Values from experiment

## KCl (for K-Cl)
Measured results
bond length: 3.11 Å

## Al(SO4)F(H2O)5 (Pbca, khademite, for S-O)
Measured results
bond length: 1.477 Å

## CrOOH (grimaldiite, for Cr-O)
Measured results
bond length: 1.97 Å

## NaNO2 (for N-O, 298 K)
Measured results
bond length: 1.244 Å

## FeSiO3 (Pbca, orthoferrosilite, mean over M2 octahedron, for Fe-O)
Measured results
bond length: 2.228 Å

## KCl (Fm-3m, rocksalt, for K-Cl, 293 K)
Measured results
bond length: 3.147 Å

## ZrSe3 (P21/m, ZrSe3 type, variant A, for Se-Se)
Measured results
bond length: 2.34 Å

## Ca10Si18O46(H2O)18 (okenite, average over silicate tetrahedra, refined structure, for Si-O)
Measured results
bond length: 1.619 Å

## Pb (Fm-3m, fcc, for Pb-Pb, 300 K)
Measured results
bond length: 3.49 Å

## Pt (for Pt-Pt)
Measured results
bond length: 2.77 Å

## Mg2SiO4 (Pnma, forsterite, mean over SiO4 tetrahedron, for Si-O, 1873 K)
Measured results
bond length: 1.632 Å

## Pb0.92Mo6S8 (R-3, rhombohedral, shortest distance from M atom in site 1, for Pb-S)
Measured results
bond length: 2.786 Å

## Hg (R-3m, rhombohedral, for Hg-Hg, 227 K)
Measured results
bond length: 3.005 Å

## Co2Si2O6 (Pbca, orthopyroxene, mean of 4, SiB site, for Si-O)
Measured results
bond length: 1.638 Å

## BiPO4 (monazite, shortest of five Bi-O distances, for Bi-O)
Measured results
bond length: 2.33 Å

## Mn3SnC (cubic, for Mn-C, 298 K)
Measured results
bond length: 1.998 Å

## Ca2P2O7 (α, average, terminal O, for P-O)
Measured results
bond length: 1.51 Å

## RbAuO2 (Cmcm, KCuO2 type, for Au-O)
Measured results
bond length: 2.08 Å

## Al2O3 (R-3c, sapphire, three longer bonds of the octahedron, for Al-O)
Measured results
bond length: 1.971 Å

## KNa3Al4Si4O16 (P63, nepheline, mean of T3 tetrahedron, for Si-O)
Measured results
bond length: 1.616 Å

## Fe0.5Ni0.5As2 (Pnnm, marcasite/loellingite type, for As-As, 298 K)
Measured results
bond length: 2.475 Å

## (NH4)2H6CeMo12O42(H2O)12 (R-3, for Ce-O)
Measured results
bond length: 2.5 Å

## Rb0.8K0.95Pt(CN)4(H2O)1.5 (monoclinic, for Pt-Pt)
Measured results
bond length: 2.92 Å

## Au (fcc, for Au-Au, 298 K)
Measured results
bond length: 2.878 Å